Values from experiment

In the laboratory, MgAl2O4 (at 4000 nm, spinel) shows a refractive index of 1.63.
In the laboratory, KTa0.65Nb0.35O3 (at 546 nm, tetragonal (4mm), along c) shows a refractive index of 2.27.
According to lab measurements, NaI (at 589.3 nm) has a refractive index of 1.77.
According to lab measurements, Zn4Si2O7(OH)2(H2O) (at 589 nm, hemimorphite, greatest principal value) has a refractive index of 1.64.
According to lab measurements, Ag (at 600 nm) has a refractive index of 0.06.
In the laboratory, Rb4CaV10O28(H2O)11 (at 589 nm, greatest principal value) shows a refractive index of 1.853.
According to lab measurements, Na2ZrSi2O7 (at 589 nm, least principal value) has a refractive index of 1.688.
In the laboratory, FeSO4(H2O)5 (at 589 nm, siderotil) shows a refractive index of 1.526.
According to lab measurements, Na2Ru(NO2)5(H2O)2 (at 589 nm, least principal value) has a refractive index of 1.5889.
In the laboratory, CdS (polycrystal, at 4000 nm, 298 K) shows a refractive index of 2.265.
In the laboratory, As2Se3 (amorphous, at 1150 nm, glass) shows a refractive index of 2.89.
According to lab measurements, LaB3O6 (at 589 nm, greatest principal value) has a refractive index of 1.791.
In the laboratory, Si (at 4300 nm) shows a refractive index of 3.4242.
In the laboratory, MgAlBO4 (at 589 nm, sinhalite, middle principal value) shows a refractive index of 1.695.
According to lab measurements, PbCl2 (Pnma, at 589 nm, C23, middle principal value) has a refractive index of 2.2172.
According to lab measurements, ZnFe2O4 (Fd-3m, at 589 nm, franklinite) has a refractive index of 2.36.
According to lab measurements, Pt(NH3)2(NO2)2BrCl (isomer with NH3 trans to NO2, middle principal value) has a refractive index of 1.827.
According to lab measurements, NH4Ce(SO4)2(H2O)4 (n_y of biaxial crystal) has a refractive index of 1.543.
According to lab measurements, Cu3(IO3)6(H2O)2 (at 589 nm, bellingerite, least principal value) has a refractive index of 1.89.
According to lab measurements, K3Li2Nb5O15 (at 532.1 nm, in the basal plane) has a refractive index of 2.3297.
According to lab measurements, KB5O8(H2O)4 (at 765 nm, greatest principal value) has a refractive index of 1.4813.
In the laboratory, CaF2 (at 580.262 nm) shows a refractive index of 1.4338.
In the laboratory, AgI (at 589 nm, along c, 298 K) shows a refractive index of 2.229.
In the laboratory, Mn3O4 (at 671 nm, middle principal value) shows a refractive index of 2.45.
In the laboratory, MnCO3 (at 589 nm, along c) shows a refractive index of 1.6.
According to lab measurements, FeWO4 (P2/c, at 671 nm, ferberite, greatest principal value) has a refractive index of 2.414.
According to lab measurements, Ba (at 500 nm, thin-film databook value) has a refractive index of 0.85.
In the laboratory, NaH2PO4(H2O)2 (at 671 nm, greatest principal value) shows a refractive index of 1.4782.
In the laboratory, MgO (polycrystal, approximate, over main infrared transmission range) shows a refractive index of 1.65.
In the laboratory, CsH2AsO4 (at 347.2 nm, in the basal plane, 298 K) shows a refractive index of 1.6027.
According to lab measurements, TiO2 (film, at 530 nm, evaporated from TiO, substrate 250 C) has a refractive index of 2.38.
According to lab measurements, Ca5Si6O16(OH)2(H2O)4 (C2221, at 589 nm, tobermorite, biaxial negative sample, least principal value) has a refractive index of 1.554.